Measured properties

Al2O3 (a-Al2O3, liquid metal, with Cu) by measurement -> work of adhesion 0.49 J/m²